When SiO2 (at 589 nm, tridymite, middle principal value) is measured, the refractive index is 1.479.

When K2Ni(SO4)2(H2O)6 (at 589 nm, monoclinic, greatest principal value) is measured, the refractive index is 1.505.

When Ba(UO2)2(PO4)2(H2O)6 (at 589 nm, uranocircite, in the basal plane) is measured, the refractive index is 1.621.

When InSb (at 1064 nm) is measured, the refractive index is 4.13.

Researchers measured Ba1.79Na0.89K0.06Ca0.03Fe0.18Al4.69Si11.25O32(H2O)12.8 (at 589 nm, harmotome, least principal value) and found that its refractive index is 1.506.

When AlAs (F-43m, at 570 nm, zinc blende, close to bandgap wavelength) is measured, the refractive index is 3.2.

Researchers measured YVO4 (I41/amd, at 589 nm, zircon, in the basal plane) and found that its refractive index is 2.

Researchers measured CsCl (at 589 nm, cubic, 298 K) and found that its refractive index is 1.6418.

Researchers measured KNa22(SO4)9(CO3)2Cl (at 589 nm, hanksite, along c) and found that its refractive index is 1.46.

Researchers measured Zr(SO4)2(H2O)4 (at 589 nm, zircosulfate, greatest principal value) and found that its refractive index is 1.674.

Researchers measured KAlSi3O8 (at 589 nm, adularia, least principal value) and found that its refractive index is 1.52.

Researchers measured CdTe (infrared transparency range) and found that its refractive index is 2.67.

When CdGeAs2 (at 5300 nm, along c) is measured, the refractive index is 3.6209.

When InF3(H2O)3 (at 589 nm, middle principal value) is measured, the refractive index is 1.45.

When HfO2 (film, at 248 nm) is measured, the refractive index is 2.25.

When NaHCO3(H3BO3)(H2O)2 (C2, at 589 nm, qilianshanite, greatest principal value) is measured, the refractive index is 1.486.

When GeO2 (at 589 nm, quartz-like, middle principal value) is measured, the refractive index is 1.695.

Researchers measured GaSb (7.5e+16 carriers per cm³, at 2500 nm, p-type, 298 K) and found that its refractive index is 3.749.

Researchers measured Mg(BO2)2(H2O)3 (P42/m, at 589 nm, pinnoite, in the basal plane) and found that its refractive index is 1.565.

When AgCl (at 1600 nm, 297.05 K) is measured, the refractive index is 2.0093.

Researchers measured CaCO3 (R-3c, at 410 nm, calcite, along c, 291 K) and found that its refractive index is 1.4964.

When NaAlSi2O6 (at 589 nm, jadeite, mean value) is measured, the refractive index is 1.66.

When SiO2 (amorphous, at 589 nm, lechatelierite, isotropic) is measured, the refractive index is 1.46.

Researchers measured ZnO (P63mc, film, wurtzite, solar cell window layer) and found that its refractive index is 1.9.

Researchers measured H2Ca5(AsO4)4(H2O)4 (at 589 nm, sainfeldite, least principal value) and found that its refractive index is 1.6.

When Ca4Pb6Si6O21Cl2 (at 589 nm, nasonite, along c) is measured, the refractive index is 1.971.

Researchers measured GaAs (at 900 nm, cubic) and found that its refractive index is 3.6.

When Al2O3(SO3)(H2O)9 is measured, the refractive index is 1.46.

Researchers measured BaSO4 (Pnma, at 643 nm, baryte, least principal value, 292 K) and found that its refractive index is 1.6338.

When KAlSi3O8 (at 589 nm, amazonstone (microcline), least principal value) is measured, the refractive index is 1.52.

Researchers measured (NH4)2TeCl6 (Fm-3m, at 589 nm, K2PtCl6 type) and found that its refractive index is 1.895.

When NaCl (at 20000 nm, halite) is measured, the refractive index is 1.37.